Measured properties

| compound | effective paramagnetic moment [μB], experimental |
|---|---|
| Mn(NO3)2 (orthorhombic, for Mn) | 5.48 |
| Cs3Mo2Cl9 (room-temperature value, reduced by Mo-Mo interaction, for Mo, 298 K) | 0.6 |
| NiS2 (for Ni, 440 to 900 K) | 2.7 |
| Rb2RhF6 (for Rh, 90 K) | 1.75 |